Researchers measured Si (220 K) and found that its linear thermal expansion coefficient is 1.7 10⁻⁶/K. When Gd (α, along c, 373 K) is measured, the linear thermal expansion coefficient is 10 10⁻⁶/K.